Laboratory data

As measured, UP0.75S0.25 (N1, upper transition) is found to have a Néel temperature of 65 K. Fe (film, fcc, 4 monolayer epitaxial film on Cu(100), approximate) was studied experimentally, and its Néel temperature equals 35 K. As measured, V2O3 (monoclinic, approximate, first-order transition with monoclinic distortion) is found to have a Néel temperature of 150 K. As measured, CuBrCa2Ta3O10 (P4/mmm) is found to have a Néel temperature of 16.6 K. As measured, Tb2Ru2O7 (Fd-3m, pyrochlore) is found to have a Néel temperature of 110 K. As measured, MnO is found to have a Néel temperature of 118.5 K. As measured, Co3(PO4)2 is found to have a Néel temperature of 31.5 K. Ho (helical to paramagnetic) was studied experimentally, and its Néel temperature equals 131 K. Tm (hexagonal sites) was studied experimentally, and its Néel temperature equals 58 K. FeF2 (tetragonal, rutile-related) was studied experimentally, and its Néel temperature equals 79 K. As measured, MnSi (helical order, period 180 A) is found to have a Néel temperature of 29.5 K. As measured, PrOs4As12 (skutterudite) is found to have a Néel temperature of 2.2 K. As measured, Cr (spin density wave) is found to have a Néel temperature of 311 K. Co2SiO4 was studied experimentally, and its Néel temperature equals 50 K. As measured, La2CuO4 (oxygen stoichiometric) is found to have a Néel temperature of 310 K. As measured, LaMnO3 (perovskite) is found to have a Néel temperature of 140 K. Fe2Si4O10(OH)2 (ferripyrophyllite) was studied experimentally, and its Néel temperature equals 18 K. As measured, Fe2TeO6 (tetragonal) is found to have a Néel temperature of 219 K. As measured, La0.5Ca0.5MnO3 (CE-type, from ferromagnetic state on cooling) is found to have a Néel temperature of 135 K. As measured, Ba2Cu3O4Cl2 (Cu_A sublattice) is found to have a Néel temperature of 330 K. As measured, Co3B7O13Br is found to have a Néel temperature of 20 K. As measured, Mn3Ga (P63/mmc, D0_19) is found to have a Néel temperature of 470 K. As measured, Fe2O3 (α, corundum, canted antiferromagnet) is found to have a Néel temperature of 963 K. TbNiC2 (magnetic ordering temperature; metamagnetic in low fields) was studied experimentally, and its Néel temperature equals 25 K. PrBa2Cu3O7 (approximate) was studied experimentally, and its Néel temperature equals 17 K. CsNiCl3 was studied experimentally, and its Néel temperature equals 4.36 K. GdBa2Cu3O7 (orthorhombic 1-2-3, rare-earth sublattice ordering) was studied experimentally, and its Néel temperature equals 2.25 K. CeSb (Fm-3m, NaCl type) was studied experimentally, and its Néel temperature equals 16 K. FeCl2(H2O)2 (C2/m) was studied experimentally, and its Néel temperature equals 23 K. DyBa2Cu3O6.95 (Dy sublattice ordering) was studied experimentally, and its Néel temperature equals 0.9 K. As measured, Ca3Ru2O7 (orthorhombic) is found to have a Néel temperature of 56 K. As measured, La2CuO4 (orthorhombic, one particular sample, lower than the usual value) is found to have a Néel temperature of 240 K.